Measured properties

[measured] Sr0.9La0.1CuO2 (infinite-layer, electron-doped): superconducting temperature = 43 K
[measured] Ga (Cmce, α, A11): superconducting temperature = 1.1 K
[measured] YBa2Cu3O7 (oxygen-deficient, O content 7-delta): superconducting temperature = 92 K
[measured] YBa2Cu3O7 (film, orthorhombic, resistive transition, zero resistance at 86 K, on (100) MgO): superconducting temperature = 91 K
[measured] (Tl0.65Hg0.35)2Sr2Ca2Cu3O9.65 (I4/mmm, 2223, onset, nominal composition, as-prepared): superconducting temperature = 103 K
[measured] URu2Si2 (unannealed): superconducting temperature = 0.8 K
[measured] Nb (zero-disorder value): superconducting temperature = 9.2 K
[measured] BaSi2 (P-3m1, EuGe2 type, high-pressure-synthesised form): superconducting temperature = 6.8 K
[measured] Re0.64Ta0.36 (A12): superconducting temperature = 1.5 K
[measured] Bi (film, approximate, superconducting thin film state): superconducting temperature = 7 K
[measured] YRh4B4: superconducting temperature = 11 K
[measured] Cr3Ir (Pm-3n, A15): superconducting temperature = 0.8 K
[measured] NbC0.83 (Fm-3m, B1, disordered carbon vacancies, approximate): superconducting temperature = 1.7 K
[measured] Be (film, thin film; bulk not superconducting at ambient pressure): superconducting temperature = 7 K
[measured] Rh2Y3 (Rh2Y3 type): superconducting temperature = 1.5 K
[measured] V77Ge23 (Pm-3n, A15, nonstoichiometric V3Ge): superconducting temperature = 6 K